Laboratory data

Measurements on KCl (400 K) yield a linear thermal expansion coefficient of 40 10⁻⁶/K.
Measurements on U (α, along a, 800 K) yield a linear thermal expansion coefficient of 47 10⁻⁶/K.